Values from experiment

formula, source, static permittivity
"SrTiO3 (cubic, at 10^2-10^5 Hz, 298 K)", lab-measured, 306